Laboratory data

composition & method & Young's modulus [GPa] \\
\hline
Al2O3 (R-3c, corundum, ruby, 0.05-1 wt% Cr2O3 doped) & experiment & 377 \\
TaN (ε, 293 K) & experiment & 575.65 \\
Mo & experiment & 332 \\
Si3N4 (ceramic, sintered, 293 K) & experiment & 280 \\
Er & experiment & 65.9 \\
Be2C (ceramic, hot pressed, 92% dense, 90-96% pure, 1089 K) & experiment & 241 \\
Re (298 K) & experiment & 475 \\
Ge (polycrystal, isotropic aggregate, averaged from measured single-crystal elastic constants, 300 K) & experiment & 131.6 \\
NaAl11O17 (beta alumina) & experiment & 210 \\
Ni78Si10B12 (amorphous) & experiment & 78 \\
Rh (Fm-3m, fcc) & experiment & 379 \\
NaCl (polycrystal, hot forged) & experiment & 40 \\
Fe (polycrystal) & experiment & 205.46 \\
Ru (polycrystal, 298 K) & experiment & 431.49 \\
Al (minimum over crystal directions) & experiment & 60 \\
MgAl2O4 (Fd-3m, ceramic, spinel, hot-pressed, theoretically dense) & experiment & 258 \\
Be (fibre) & experiment & 300 \\
Al (polycrystal, rolled) & experiment & 69.6 \\
Be (P63/mmc, polycrystal, hcp, vacuum hot-pressed powder, isotropic, 298 K) & experiment & 305 \\
Si ((100) face, in plane of (100) substrate) & experiment & 130 \\
Al82La8Ni10 (amorphous) & experiment & 79 \\
Fe (140 K) & experiment & 220.9 \\
Al2O3 (ceramic, pressureless sintered, density 3.98 g/cm3) & experiment & 390 \\
SiC (bulk value) & experiment & 430 \\